Values from experiment

composition & method & density [g/cm³] \\
\hline
Ag3SbS3 (P21/c, pyrostilpnite, measured specific gravity) & experiment & 5.94 \\
GaK(SO4)2(H2O)12 (cubic) & experiment & 1.895 \\
NaCl (293 K) & experiment & 2.1644 \\
In2O3 (cubic) & experiment & 7.117 \\